Measured properties

[measured] Ce (298 K): standard entropy = 71.96 J/(mol K)
[measured] RbBr (cubic, 298 K): standard entropy = 110 J/(mol K)
[measured] NaClO3 (cubic, 298 K): standard entropy = 126.4 J/(mol K)
[measured] SnO (298 K): standard entropy = 56.48 J/(mol K)
[measured] V (bcc, 298 K): standard entropy = 28.9 J/(mol K)
[measured] Ca (298 K): standard entropy = 41.66 J/(mol K)
[measured] BaI2 (298 K): standard entropy = 165 J/(mol K)
[measured] Ti (298 K): standard entropy = 30 J/(mol K)
[measured] ZrBr4 (298 K): standard entropy = 225 J/(mol K)
[measured] NH4HS: standard entropy = 97.49 J/(mol K)
[measured] SiO2 (quartz, 298 K): standard entropy = 41 J/(mol K)
[measured] Tl2S (hexagonal, 298 K): standard entropy = 159 J/(mol K)
[measured] Ca5Si6O17(H2O)5.5 (298 K): standard entropy = 611.5 J/(mol K)
[measured] Fe3C (298.15 K): standard entropy = 101 J/(mol K)
[measured] CdS (hexagonal): standard entropy = 68 J/(mol K)
[measured] Pt (cubic): standard entropy = 42 J/(mol K)
[measured] Er(OH)3 (hexagonal, 298 K): standard entropy = 128.6 J/(mol K)
[measured] FeCl2 (298.15 K): standard entropy = 117.95 J/(mol K)
[measured] TaF5: standard entropy = 170 J/(mol K)
[measured] BaBr2 (298 K): standard entropy = 148.6 J/(mol K)
[measured] CuF2 (P21/c, monoclinic, 298 K): standard entropy = 77.4 J/(mol K)
[measured] RbBr (298.15 K): standard entropy = 109.9 J/(mol K)
[measured] XeF4 (solid, 298.15 K): standard entropy = 166.9 J/(mol K)
[measured] Al2O3 (R-3c, α, 298.15 K): standard entropy = 50.92 J/(mol K)